composition & method & hole mobility [cm²/(V s)] \\
\hline
Si (nearly pure, intrinsic, 300 K) & experiment & 480 \\